Measured properties

compound & method & Vickers hardness [kgf/mm²] \\
\hline
Ni2B (film, boride layer grown by boriding the metal) & experiment & 1500 \\
Cu3As (β-domeykite (hexagonal)) & experiment & 250 \\
Mo0.628W0.372 (411 K) & experiment & 162 \\
Ag & experiment & 26 \\
TiC (cubic) & experiment & 3000 \\
Cr3C2 & experiment & 1350 \\
Re (annealed, HV 10) & experiment & 250 \\
Cu60Zr40 (amorphous, melt-spun wire, 100-160 um diameter) & experiment & 440 \\
Zr0.8Er0.2O1.9 (Fm-3m, polycrystal, cubic fluorite, arc-melted, 50 g load, nominal composition) & experiment & 1500 \\
Au (Fm-3m, fcc, annealed) & experiment & 20 \\
Cr (polycrystal, iodide, arc-cast, swaged, annealed 600 C, 99.99% pure) & experiment & 230 \\
HfC (Fm-3m, NaCl type) & experiment & 2600 \\
B4C (ceramic, hot pressed, manufacturer's value) & experiment & 3200 \\
Fe3C & experiment & 860 \\
PbTlAs5S9 (Pbca, hutchinsonite) & experiment & 170 \\
TiN (microhardness) & experiment & 2400 \\
Co (P63/mmc, hcp, 293 K) & experiment & 225 \\
PbS (Fm-3m, galena, 100 g load, polished with MgO on lead lap) & experiment & 75 \\
Ti0.846Al0.154N (film, unbalanced magnetron sputtered, Ti:Al 5.5:1) & experiment & 3020 \\
Mo0.921Ta0.079 (186 K) & experiment & 347 \\
Pd0.472Cu0.528 (soft condition) & experiment & 120 \\
Fe2B (microhardness of phase grains in Fe-B alloy) & experiment & 1500 \\
Sn (film, surface coating) & experiment & 12 \\
Ti0.733V0.214Al0.053 (β, quenched from beta field, composition converted from nominal wt%) & experiment & 230 \\